{"formula": "Al (Fm-3m, fcc, deduced from annealing stage III after irradiation)", "source": "lab-measured", "vacancy migration energy [eV]": 0.59}
{"formula": "W (Im-3m, bcc)", "source": "lab-measured", "vacancy migration energy [eV]": 1.78}
{"formula": "C (graphite, from slow annealing of He+ irradiation defects, for C, in the basal plane)", "source": "lab-measured", "vacancy migration energy [eV]": 1.8}
{"formula": "Si (doubly negative vacancy, irradiation-induced)", "source": "lab-measured", "vacancy migration energy [eV]": 0.18}
{"formula": "Ag0.9125Zn0.0875 (activation energy of annealing in quenched alloy, attributed to monovacancy migration)", "source": "lab-measured", "vacancy migration energy [eV]": 0.62}
{"formula": "NaI (for Na)", "source": "lab-measured", "vacancy migration energy [eV]": 0.58}
{"formula": "Cu (approximate average of experimental values)", "source": "lab-measured", "vacancy migration energy [eV]": 0.8}
{"formula": "NaCl (Fm-3m, rocksalt, for Na)", "source": "lab-measured", "vacancy migration energy [eV]": 0.74}
{"formula": "RbCl (for Rb)", "source": "lab-measured", "vacancy migration energy [eV]": 0.5}
{"formula": "KF (for K)", "source": "lab-measured", "vacancy migration energy [eV]": 0.84}
{"formula": "BaF2 (oxygen-doped (BaF2-BaO), from mobility times T, for F, 423 to 973 K)", "source": "lab-measured", "vacancy migration energy [eV]": 0.56}
{"formula": "Si (monovacancy, low-temperature form, for Si)", "source": "lab-measured", "vacancy migration energy [eV]": 0.33}
{"formula": "Cu (fcc)", "source": "lab-measured", "vacancy migration energy [eV]": 0.7}
{"formula": "NaCl (anion vacancy, for Cl)", "source": "lab-measured", "vacancy migration energy [eV]": 1.2}
{"formula": "AgCl (for Ag)", "source": "lab-measured", "vacancy migration energy [eV]": 0.33}
{"formula": "Pt", "source": "lab-measured", "vacancy migration energy [eV]": 1.45}
{"formula": "KBr (for K)", "source": "lab-measured", "vacancy migration energy [eV]": 0.67}
{"formula": "CsCl (β, for Cl, 553 to 733 K)", "source": "lab-measured", "vacancy migration energy [eV]": 0.34}
{"formula": "C (Fd-3m, diamond, nitrogen-containing type I diamond, for C)", "source": "lab-measured", "vacancy migration energy [eV]": 2.3}
{"formula": "LiF (for Li)", "source": "lab-measured", "vacancy migration energy [eV]": 0.71}
{"formula": "Cu (monovacancy, deuteron-irradiated, from first-order kinetics fit)", "source": "lab-measured", "vacancy migration energy [eV]": 0.69}
{"formula": "CsCl (for Cs)", "source": "lab-measured", "vacancy migration energy [eV]": 0.63}
{"formula": "W", "source": "lab-measured", "vacancy migration energy [eV]": 1.93}
{"formula": "Si (Fd-3m, diamond, approximate value, for Si)", "source": "lab-measured", "vacancy migration energy [eV]": 0.18}
{"formula": "AgBr (analysed with Debye-Hückel interactions, for Ag)", "source": "lab-measured", "vacancy migration energy [eV]": 0.3}
{"formula": "BeO (activation energy of effective vacancy mobility, no 1/T in prefactor, for Be)", "source": "lab-measured", "vacancy migration energy [eV]": 2.83}
{"formula": "Au", "source": "lab-measured", "vacancy migration energy [eV]": 0.74}
{"formula": "KBr (cation vacancy, migration enthalpy, for K)", "source": "lab-measured", "vacancy migration energy [eV]": 0.67}
{"formula": "KCl (anion migration enthalpy, for Cl, 923 K)", "source": "lab-measured", "vacancy migration energy [eV]": 0.9}
{"formula": "KNO3 (for K, 403 to 603 K)", "source": "lab-measured", "vacancy migration energy [eV]": 0.4}
{"formula": "KN3 (cation vacancy, for K)", "source": "lab-measured", "vacancy migration energy [eV]": 0.76}
{"formula": "CoO (approximate value, migration enthalpy, for Co)", "source": "lab-measured", "vacancy migration energy [eV]": 1.2}